Experimental results

formula	unit cell (measured)
FeCo (Pm-3m, CsCl type (B2))	a = 2.855 Å
Ca2SiO4 (powder, α'H, stabilised with 5 mol% Ca3(PO4)2)	a = 6.767 Å, b = 5.519 Å, c = 9.303 Å
Ti(HPO4)2(H2O) (α)	a = 8.631 Å, b = 5.002 Å, c = 16.176 Å
Ag0.915In0.085 (powder, 313 K)	a = 4.115 Å
W (β-W, cubic)	a = 5.048 Å
Pb6Sb6S14(S3) (moëloite, orthorhombic)	a = 15.328 Å, b = 4.04 Å, c = 23.054 Å
CaAl2Si4O12(H2O)4 (laumontite, unique axis c, gamma 111.9 deg)	a = 7.549 Å, b = 14.74 Å, c = 13.072 Å
CuFe2S3 (cubanite, orthorhombic)	a = 6.46 Å, b = 11.117 Å, c = 6.233 Å
Ta4O (orthorhombic)	a = 7.194 Å, b = 3.266 Å, c = 3.204 Å
Sr10(VO4)6F2 (apatite)	a = 10.01 Å, c = 7.43 Å
BaUO3 (perovskite)	a = 4.411 Å
HgTe (77 K)	a = 6.461 Å
Ni (powder, in reaction product mixture)	a = 3.526 Å
HfTe2 (P-3m1, 1T)	a = 3.95 Å, c = 6.69 Å
Ca5(PO4)3F (P63/m, fluorapatite)	a = 9.379 Å, c = 6.883 Å
GdMnB4 (YCrB4 type, 298 K)	b = 11.466 Å